Values from experiment

| formula | diffusion coefficient [cm²/s], measured |
|---|---|
| Fe (Fm-3m, γ, dilute solid solution, for C, 1373 K) | 6.3e-07 |
| Si (for Ni, 1273 K) | 2.76e-05 |
| Pu (0.56 at% Mg, for Mg, 693 K) | 3.5e-11 |
| Sn (I41/amd, β, for Sn, along a, 470.2 K) | 6.01e-11 |
| CdSe (interdiffusion, chalcogen saturated, extrapolated to pure compound, for Te, 723 K) | 1e-15 |
| Si (for Ag, 1373 K) | 3e-09 |
| Cu (for Cu, 1273 K) | 1.95e-09 |
| Hg0.8Cd0.2Te (near-surface, scraped or ion-bombarded samples, for Hg, 470 K) | 3e-11 |
| La0.6Sr0.4Fe0.8Co0.2O3 (ceramic, tracer, bulk lattice component, for O, 703 K) | 7e-13 |
| Fe (3 to 4 at% Si, for Si, 1708 K) | 1.1e-07 |
| NaAl11O17 (β-Al2O3, for Na, in the basal plane, 573 K) | 1e-05 |
| Si (approximate, for Ti, 1373 K) | 3e-09 |
| Al (volume self-diffusion at 0.9 of melting point, for Al, 840 K) | 2.4e-09 |
| CdS (fast component of two-section profile, S-rich, [In] 2.5e17 to 2.5e18 cm-3, for In, 1083 K) | 1.8e-10 |
| Fe (Fm-3m, gamma, chemical diffusion, 0-2 at% Si, for Si, 1566 K) | 1.7e-09 |
| Pu (chemical diffusion, 0.01 at.% Mg, for Mg, 693 K) | 6.1e-11 |
| Ge (ion-implanted, furnace anneal, for Sb, 923 K) | 1.8e-13 |
| Co1.16Fe1.84O4 (spinel, self-diffusion, for Co, 1453 K) | 2.5e-10 |
| Al (for Cr, 698 K) | 7.7e-17 |
| Cu (polycrystal, for In, 1089 K) | 7e-10 |
| Si (for Pt, 873 K) | 6e-12 |
| Fe (α, for Mo, 1073 K) | 7e-12 |
| Si (some tabulated values extrapolated from lower temperatures, for P, 1473 K) | 3e-12 |
| Cu0.9594Zn0.0406 (polycrystal, for Cu, 1167 K) | 3.71e-10 |
| MgO (undoped, for Mg, 1620 K) | 3.6e-13 |
| Fe (austenite, 1 at% C, for C, 1121 K) | 2.7e-08 |
| Fe (γ, for Ni, 1373 K) | 8e-12 |
| Zn10.3Mn1.8Cu87.9 (fcc, ternary interdiffusion, main coefficient, Cu as solvent, solvent-fixed frame, for Zn, 1123 K) | 1.82e-09 |
| La2Ni0.9Co0.1O4 (K2NiF4 type, tracer D*, oxygen-excess (4+delta), for O, 973 K) | 2.5e-08 |
| Pb (fcc, 2 at% Mg, for Mg, 543 K) | 1.3e-09 |
| CaMoO4 (for Sr, 1223 K) | 1.7e-11 |
| Cu0.69Pd0.31 (partial (intrinsic) coefficient in chemical gradient, for Pd, 1313 K) | 1.42e-09 |